Laboratory data

compound, source, effective paramagnetic moment [μB]
"Cs2NaCeCl6 (for Ce, 3.2 to 27 K)", experimental, 1.28